S (orthorhombic) by measurement -> band gap 2.5 eV
AlSb (F-43m, zincblende, indirect, 300 K) by measurement -> band gap 1.52 eV